Measured properties

According to lab measurements, Y2O3 (film, at 550 nm) has a refractive index of 1.82.

In the laboratory, Mn7Zn4(AsO4)2(SiO4)2(OH)8 (at 589 nm, kolicite, greatest principal value) shows a refractive index of 1.79.